| compound | Young's modulus [GPa], experimental |
|---|---|
| Ti (polycrystal, commercially pure, tensile, 298 K) | 108 |
| Nd | 41.4 |
| Co (P63/mmc, ε, hcp) | 204 |
| Ir (298 K) | 538.3 |
| Sn (polycrystal, as cast, 298 K) | 44.72 |
| Fe83B17 (amorphous) | 206 |
| Cr (297 K) | 290 |
| Ta (2273 K) | 128 |